Experimental results

formula & method & density [g/cm³] \\
\hline
MnO (400 K) & experiment & 5.359 \\
UGeTe (tetragonal) & experiment & 9.81 \\